Laboratory data

Q: What electronic permittivity has been measured for Se (trigonal, along c)?
A: 12.8.

Task: give the experimental result for ZrS2 (in the basal plane).
Answer: electronic permittivity 9.23

Q: What electronic permittivity has been measured for Hg0.81Cd0.19Te (77 K)?
A: 12.5.

Q: What electronic permittivity has been measured for Se (crystalline, along c, 298 K)?
A: 13.3.

Q: What electronic permittivity has been measured for CdCr2Se4 (spinel, 300 K)?
A: 9.

Q: What electronic permittivity has been measured for ZnO (P63mc, wurtzite, directional average)?
A: 4.

Task: give the experimental result for AlP (optical dielectric constant).
Answer: electronic permittivity 8

Task: give the experimental result for SrTiO3 (from refractive index squared).
Answer: electronic permittivity 6.1

Q: What electronic permittivity has been measured for TlBr (square of refractive index, labelled sodium D line)?
A: 5.8.

Q: What electronic permittivity has been measured for SnTe (8e+20 carriers per cm³)?
A: 40.

Task: give the experimental result for InP.
Answer: electronic permittivity 9.55

Q: What electronic permittivity has been measured for KCl (at 589 nm, at sodium D line, not extrapolated to infinite wavelength)?
A: 2.221.